Values from experiment

formula & method & band gap [eV] \\
\hline
AlN (direct) & experiment & 6.1 \\
ZnSe (cubic, direct, 300 K) & experiment & 2.7 \\